Laboratory data

When EuHBr (P4/nmm, matlockite type (PbFCl)) is measured, the unit cell is a = 4.196 Å, c = 7.22 Å.
When LaZr2Mn4Ni5 (R-3m, powder, PuNi3 type, mechanically alloyed, in multiphase sample, nominal composition) is measured, the unit cell is a = 4.815 Å, c = 27.269 Å.
Researchers measured Na4Co3(PO4)2P2O7 (orthorhombic) and found that its unit cell is a = 18.039 Å, b = 6.52 Å, c = 10.513 Å.
When LaF3 (hexagonal, LaF3 type) is measured, the unit cell is a = 4.14 Å, c = 7.326 Å.
Researchers measured Mn0.65N0.35 (ζ, h.c.p. Mn sublattice, 35.0 at.% N, random interstitial N) and found that its unit cell is a = 2.834 Å, c = 4.537 Å.
When ThC0.65 (Fm-3m, NaCl type) is measured, the unit cell is a = 5.296 Å.
When Mo42Cr18Ni40 (P phase) is measured, the unit cell is a = 17 Å, b = 4.75 Å, c = 9.07 Å.
Researchers measured La0.5Ca0.5MnO3 (powder, orthorhombic perovskite) and found that its unit cell is a = 5.423 Å, b = 7.632 Å, c = 5.415 Å.